Measured properties

Researchers measured Na2O (O 1s, for O) and found that its core-level binding energy is 529.7 eV.